V2O3 (coincides with metal-to-insulator transition, pure, 1 atm) | experimental | Néel temperature 170 K